Values from experiment

When HfB2 (hexagonal, theoretical density) is measured, the density is 11.2 g/cm³.

When MgF2 is measured, the density is 3.1 g/cm³.

When K0.25Rb0.75Cl (Fm-3m, rock salt, 300 K) is measured, the density is 2.636 g/cm³.

Researchers measured Mg0.5NiFe(TeO3)3(H2O)4.5 (keystoneite, calculated from X-ray cell) and found that its density is 4.27 g/cm³.

Researchers measured SbTa0.95Nb0.05O4 (polycrystal, stibiotantalite, natural mineral, composition from analysis, trace Bi) and found that its density is 7.345 g/cm³.

When CrBr3(H2O)6 ([Cr(H2O)4Br2]Br·2H2O) is measured, the density is 2.49 g/cm³.

When Al (solid at the melting point) is measured, the density is 2.55 g/cm³.

When Pb3O4 (red lead, 288 K) is measured, the density is 9.09 g/cm³.